Reported measurements

formula	cohesive energy (measured) [eV per atom]
SnCl2	3.13
Mn (heat of sublimation)	2.92
Ta (0 K)	7.84
Au (average of reported experimental values)	3.73
Fe2O3 (hexagonal, 0 K)	4.9479
V (Im-3m, bcc, sublimation enthalpy at 298 K, 298 K)	5.32
Sm2O3 (0 K)	6.1844
Nb	7.57
Ca (0 K)	1.84
AlSb	3.58
Hg (rhombohedral, corrected for zero-point energy)	0.67
Ru (hexagonal)	6.62
Pr (hexagonal)	3.7
SiC (bulk 3D crystal)	6.34
CoO (tetragonal, 0 K)	4.7333
Nb2O5	6.79
SiC	6.15
SrH2	2.69
VC (Fm-3m, NaCl type)	6.93
Ni	4.43
GaN (P63mc, wurtzite)	4.64
Ir (binding energy of kink site atoms)	6.94
CrI2	2.65
K	0.9
As4O6 (claudetite, 0 K)	4.1007
Fe (approximate value)	4.3
Tl (P63/mmc, hcp)	1.88
Zn (heat of sublimation at 0 K, 0 K)	1.3603
Ba (heat of atomization)	1.82
K (heat of sublimation)	0.92019
K (0 K)	0.95
Na (heat of sublimation at 0 K, 0 K)	1.1535